When Ge (acceptor, doubly charged state, for Mn) is measured, the defect level below the conduction band is 0.37 eV.